composition & method & density [g/cm³] \\
\hline
La2S3 & experiment & 5 \\
Ce5Si4 & experiment & 5.7 \\
Ca3(PO4)2 (β) & experiment & 3.1 \\
BaHgGeSe4 (orthorhombic, X-ray density, 153 K) & experiment & 5.8 \\
MnS (Fm-3m, alabandite, 298 K) & experiment & 4 \\
HfP2 & experiment & 8.2 \\
Ta (casting) & experiment & 17 \\
Lu2Fe14B & experiment & 8.4 \\
NpN (cubic) & experiment & 14 \\
Zn3(AsO4)2(H2O)8 (koettigite, 288 K) & experiment & 3.3 \\
MgHAsO4(H2O)7 (roesslerite, 288 K) & experiment & 1.9 \\
CsPrGeS4 (orthorhombic, X-ray density) & experiment & 4 \\
C60 (Immm, polycrystal, 3D-polymerized body-centred orthorhombic, phase C, quenched from 13 GPa, 670 K) & experiment & 2.2 \\
Al2O3 (R-3c, powder, α, X-ray density) & experiment & 4 \\
As40S60 (amorphous) & experiment & 3.2 \\
Na2ZnSi2O6 (Fdd2, zinc chkalovite) & experiment & 3.1 \\